Measured properties

- Ni0.7Fe2.3O4 (from saturation magnetisation at 10 K, 10 K): saturation moment per atom (experimental) 0.4 μB
- Cr0.15Ni0.7Fe2.15O4 (Fd-3m, spinel, 10 K): saturation moment per atom (experimental) 0.34 μB
- MnFe2O4 (Fd-3m, spinel, 0 K): saturation moment per atom (experimental) 0.71 μB
- Fe (0 K): saturation moment per atom (experimental) 2.2 μB
- Fe2F5(H2O)2: saturation moment per atom (experimental) 0.092 μB
- MnCoSn (P63/mmc, Ni2In type): saturation moment per atom (experimental) 0.7 μB
- GeNMn3 (T4 tetragonal, approximate, extrapolated to 0 K and infinite field, 0 K): saturation moment per atom (experimental) 0.16 μB
- GdCo2B2 (at 7 T, 4.2 K): saturation moment per atom (experimental) 1.4 μB
- Y2Fe14BH4.5 (300 K): saturation moment per atom (experimental) 1.4 μB
- Sm2Co7B3: saturation moment per atom (experimental) 0.29 μB
- ZnNiMnO4 (spinel, 4.2 K): saturation moment per atom (experimental) 0.12 μB
- BiMnO3 (film, monoclinic perovskite): saturation moment per atom (experimental) 0.44 μB